| formula | diffusion prefactor D0 [cm²/s], lab-measured |
|---|---|
| Ni64In36 (P63/mmc, B8_2, for Ni, in the basal plane) | 63 |
| KAlSi3O8 (microcline, for O, 673 to 973 K) | 2.8e-06 |
| Si0.6Ge0.4 (unstrained, for Ge) | 4.2 |
| TiO2 (P42/mnm, rutile, for O, 980 to 1220 K) | 2.3 |
| Cu2S (for Cu, 473 to 723 K) | 0.00025 |
| NaCl (vacancy-pair contribution, for Cl, 793 to 1018 K) | 990 |
| Be (P63/mmc, hcp, for Be, in the basal plane, 833 to 1321 K) | 0.52 |
| Ta (bcc, above -20 C, small H concentration, for H) | 0.00044 |
| Co0.7Ni0.3 (polycrystal, paramagnetic region, for Ni, 1323 to 1523 K) | 0.67 |
| CdSe (self-diffusion, Cd-saturated, for Cd, 823 to 1151 K) | 0.092 |
| Si (for In) | 16 |
| Fe (for Fe, 1337 to 1666 K) | 0.18 |
| Ta (average, Arrhenius plot slightly curved, for Nb, 1194 to 2757 K) | 0.23 |
| KBr (for Ar, 290 to 570 K) | 100000 |
| NaAlSi2O6(H2O) (analcime, self-diffusion of zeolitic water, for H2O) | 0.15 |
| ZnO (for Zn, 970 to 1500 K) | 0.016 |
| Nb (below -50 C, dilute H, for H) | 9e-05 |
| Cu (for Fe, 993 to 1348 K) | 1.4 |
| Be (anisotropic, for Be) | 0.52 |
| GaP (anomalous diffusion, for Zn, 973 to 1573 K) | 1 |
| Si (positive vacancy component, for B) | 0.41 |
| InP (intrinsic, for P, 1123 to 1273 K) | 7e+10 |
| Cu (substitutional impurity, for Au) | 0.69 |
| GaSb (F-43m, zincblende, for Te) | 0.00038 |
| Ni0.9514Ti0.0486 (polycrystal, for Ni, 1202 to 1501 K) | 1.5 |
| Ag0.97Ge0.03 (for Ag, 973 to 1123 K) | 1.6 |
| Bi2Te3 (for Ag, in the basal plane) | 0.0022 |
| Ge (for Cu, 873 to 1123 K) | 0.00019 |
| Si (total, electronically intrinsic conditions, for P) | 0.75 |
| InP (F-43m, zinc blende, for P, 1173 to 1273 K) | 7e+10 |
| Ni0.737Sb0.263 (polycrystal, β, for Ni, 873 to 1272 K) | 0.00063 |
| Mg2SiO4 (forsterite, for Fe, along a, 1398 to 1473 K) | 0.13 |